Values from experiment

Ca (Im-3m, bcc, to (distorted) simple cubic) by measurement -> transition pressure 32 GPa